Experimental results

In the laboratory, K2CuF4 (tetragonal, Hill average of measured single-crystal constants, 298 K) shows a Poisson's ratio of 0.272.

According to lab measurements, C (Fd-3m, diamond, isotropic average, indenter material) has a Poisson's ratio of 0.07.

In the laboratory, Si3N4 (ceramic, hot-pressed, typical value) shows a Poisson's ratio of 0.27.

In the laboratory, Cu (from Voigt-averaged single-crystal elastic constants) shows a Poisson's ratio of 0.324.